composition & method & shear modulus [GPa] \\
\hline
KCl (polycrystal, 99% dense) & experiment & 10.2 \\
Ti (isotropic aggregate, 293 K) & experiment & 43.8 \\
Cu (torsional modulus of fine wire) & experiment & 42 \\
Zn (polycrystal) & experiment & 36.285 \\
Mg2Al4Si5O18 (ceramic, cordierite) & experiment & 45 \\
Cu (298 K) & experiment & 44.7 \\
U (α) & experiment & 73.1 \\
Ti (polycrystal, listed as C44 of isotropic polycrystal) & experiment & 44 \\
Zr(Al0.04Fe0.96)2 & experiment & 75.8 \\
Fe0.9716V0.0284 (minor C, Si, Mn, 0.27% Ni impurities, 298 K) & experiment & 78.94 \\
ZnO (zincite, isotropic average, constant electric field, 298 K) & experiment & 46.3 \\
SrHfO3 (ceramic, orthorhombic perovskite, 91% dense, 298 K) & experiment & 87.9 \\
Zn (polycrystal) & experiment & 38.25 \\
BeO (ceramic, 99.5% BeO, specific gravity 2.88) & experiment & 131 \\
CoO (cubic, Hill average from single-crystal moduli, 298 K) & experiment & 71.3 \\
Pt60Ni15P25 (amorphous, 298 K) & experiment & 33.8 \\
Al2O3 (film, PLD coating, amorphous matrix with 2-5 nm Al2O3 nanocrystals) & experiment & 75.5 \\
Fe (bcc) & experiment & 83 \\
RbCl (Fm-3m, rock salt, Hill average from single-crystal stiffnesses, 298 K) & experiment & 7.61 \\
Ag (fcc, minimum over crystal directions) & experiment & 19.3 \\
Ca50Mg20Cu30 (amorphous) & experiment & 12.6 \\
Sn (polycrystal, tetragonal) & experiment & 20.38 \\
MgO (periclase, 298 K) & experiment & 130 \\
PbS (polycrystal, cubic, 293 K) & experiment & 33 \\
Pb (typical value, 293 K) & experiment & 5.59 \\
KBr (Fm-3m, rock salt, Hill average of single-crystal constants, 293 K) & experiment & 7.94 \\
Zr3Al3C5 (ceramic) & experiment & 157 \\
LaPO4 (monazite) & experiment & 52 \\
Sn (β (tetragonal)) & experiment & 20.6 \\
CuZn (Hill average of single-crystal elastic constants, 298 K) & experiment & 36.9 \\
Nb (293 K) & experiment & 40 \\
MgSiO3 (bridgmanite, 298 K) & experiment & 177 \\